Experimental results

GaAs (F-43m, film, zincblende, epitaxial, 15 K) by measurement -> electron mass 0.068 m_e
InSb (4e+18 carriers per cm³, optical mass, degenerate n-type, Te-doped, 298 K) by measurement -> electron mass 0.041 m_e
InAs0.09Sb0.91 (polycrystal, 6.5e+16 carriers per cm³, 300 K) by measurement -> electron mass 0.0115 m_e
GaN (P63mc, wurtzite, polaron (dressed) mass, recommended from several experiments) by measurement -> electron mass 0.22 m_e
InSb (F-43m, zincblende) by measurement -> electron mass 0.012 m_e
InAs (F-43m, zincblende, density-of-states, 300 K) by measurement -> electron mass 0.023 m_e
Ge (averaged effective mass) by measurement -> electron mass 0.12 m_e
Si (density-of-states) by measurement -> electron mass 1.06 m_e
Ga0.92In0.08N0.033As0.967 (film, 6e+19 carriers per cm³, n-type, at Fermi level, 298 K) by measurement -> electron mass 0.4 m_e
InAs (1e+17 carriers per cm³, n-type, liquid-nitrogen temperature, 77 K) by measurement -> electron mass 0.031 m_e
Si (transverse, 298 K) by measurement -> electron mass 0.192 m_e
Si (single effective value) by measurement -> electron mass 1.1 m_e
GaAs (band-edge, 300 K) by measurement -> electron mass 0.063 m_e
ZnTe (lightly doped, 300 K) by measurement -> electron mass 0.1 m_e
CuBr by measurement -> electron mass 0.28 m_e
Ge (L valley, transverse) by measurement -> electron mass 0.081 m_e
CdS (low temperature, 1.25 to 4.2 K, transverse) by measurement -> electron mass 0.171 m_e
InAs (at Γ) by measurement -> electron mass 0.024 m_e
AlSb (F-43m, zincblende, n-type, Te-doped, longitudinal, 300 K) by measurement -> electron mass 1.5 m_e
InSb (band edge, 0 K) by measurement -> electron mass 0.014 m_e
GaAs (Γ valley) by measurement -> electron mass 0.068 m_e
CdSe (average over directions if wurtzite) by measurement -> electron mass 0.112 m_e
PbTe (band edge, transverse, 4 K) by measurement -> electron mass 0.024 m_e
PbTe (n-type, heavy cyclotron mass for B along <111>, at 117 meV photon energy, not band-edge value) by measurement -> electron mass 0.0723 m_e